Laboratory data

formula, source, unit cell
"Cr5Ge3 (I4/mcm, D8m)", experimental, "a = 9.427 Å, c = 4.786 Å"
"CdSe (F-43m, zincblende, 300 K)", experimental, a = 6.052 Å
"YFe11TiC (I4/mmm, ThMn12 type)", experimental, a = 8.57 Å
"HoMn2 (P63/mmc, C14 hexagonal Laves)", experimental, "a = 5.282 Å, c = 8.622 Å"
PuI3 (PuBr3 type), experimental, c = 9.96 Å
"Cd(NH3)6(SO3F)2 (Fm-3m, K2PtCl6 type)", experimental, a = 11.62 Å
Ge, experimental, a = 5.656 Å
"Ni0.4Cu0.6Fe2O4 (Fd-3m, powder, cubic spinel)", experimental, a = 8.31 Å
"U0.569Zr0.431Al2 (Fd-3m, MgCu2 type (C15))", experimental, a = 7.66 Å
Ti0.258Co0.242Al0.500 (298 K), experimental, a = 11.93 Å
Mn85.5Si14.5 (R-3), experimental, "a = 10.87 Å, c = 19.18 Å"
"La0.8Sr0.2Ga0.8Mg0.2O3 (Pm-3m, powder, cubic perovskite, oxygen-deficient (O3-delta), nominal composition, sintered at 1450 C, impurity phases present)", experimental, a = 3.924 Å
TmCrO3 (orthorhombic), experimental, b = 5.508 Å
"CuInSe2 (zincblende, high-temperature cubic phase)", experimental, a = 5.86 Å
"Zr3Si2 (P4/mbm, U3Si2 type)", experimental, a = 7.081 Å
"Co2NbSn (Fm-3m, cubic Heusler)", experimental, a = 6.152 Å
SiO2 (cristobalite), experimental, "a = 4.97 Å, c = 6.92 Å"
HfC0.515 (carbon-poor limit of homogeneity range), experimental, a = 4.619 Å
HgTlAs3S6 (simonite), experimental, "a = 5.948 Å, b = 11.404 Å, c = 15.979 Å"
"Pr (β, cI2, above 821 °C)", experimental, a = 4.13 Å
"Rb4Sn4Se10(H2O)1.5 (rhombohedral, hexagonal setting)", experimental, "a = 15.539 Å, c = 21.373 Å"
CrI3 (hexagonal CrCl3 type), experimental, "a = 6.86 Å, c = 19.88 Å"
Os2Si3 (orthorhombic), experimental, "a = 11.124 Å, b = 8.932 Å, c = 5.57 Å"
"CuInS2 (I-42d, chalcopyrite, 298 K)", experimental, c = 11.13 Å